GeO2 (amorphous, 77 K) by measurement -> shear modulus 18.9 GPa
SiC (α, wurtzite) by measurement -> shear modulus 179 GPa
Cd by measurement -> shear modulus 24.52 GPa
KNbTeO6 (ceramic, 298 K) by measurement -> shear modulus 80.6 GPa